{"formula": "Sb2AsS2 (pääkkönenite)", "source": "measured", "unit cell": "a = 5.37 Å, b = 3.98 Å, c = 11.41 Å"}
{"formula": "Ag3Sb (D0_a)", "source": "measured", "unit cell": "a = 5.99 Å, b = 4.85 Å, c = 5.24 Å"}